Values from experiment

[experimental] Au0.267Ag0.573Pd0.160 (polycrystal, annealed, composition converted from wt%): Vickers hardness = 125 kgf/mm²